As measured, Cs4GeTe6 (monoclinic) is found to have a unit cell of a = 17.845 Å, b = 13.981 Å, c = 7.867 Å.